Reported measurements

Zr (α, chemical diffusion, for N, 1623 to 2023 K) was studied experimentally, and its diffusion prefactor D0 equals 0.3 cm²/s.
As measured, AlSb (F-43m, zincblende, for Zn) is found to have a diffusion prefactor D0 of 0.33 cm²/s.
As measured, Ag (tracer, for Cd) is found to have a diffusion prefactor D0 of 0.45 cm²/s.
Ti (dilute, for Cr, 1173 to 1523 K) was studied experimentally, and its diffusion prefactor D0 equals 0.005 cm²/s.
Ge (self-diffusion, below 1200 K, for Ge) was studied experimentally, and its diffusion prefactor D0 equals 87 cm²/s.
As measured, Al (Fm-3m, fcc, 0.50 at.% Si, for Si, 738 to 873 K) is found to have a diffusion prefactor D0 of 0.9 cm²/s.
Li (polycrystal, 92.5% purity, for Zn, 333 to 448 K) was studied experimentally, and its diffusion prefactor D0 equals 0.57 cm²/s.
Y (α, hexagonal, for Y, in the basal plane, 1173 to 1573 K) was studied experimentally, and its diffusion prefactor D0 equals 5.2 cm²/s.
As measured, SiO2 (amorphous, isotope Ne-22, for Ne, 713 to 1258 K) is found to have a diffusion prefactor D0 of 0.00021 cm²/s.
Fe (δ, for S) was studied experimentally, and its diffusion prefactor D0 equals 4.6 cm²/s.
As measured, Hf0.949Zr0.051 (181Hf tracer, for Hf, 2058 to 2431 K) is found to have a diffusion prefactor D0 of 0.0048 cm²/s.
Fe (Im-3m, bcc, paired with paramagnetic Q 272.8 kJ/mol, for Mo) was studied experimentally, and its diffusion prefactor D0 equals 31 cm²/s.